Some typical values of the band gap are 5.25 eV for Ba₃Si₆O₁₂N₂ and 3.46 eV for CaBi₂Nb₂O₉.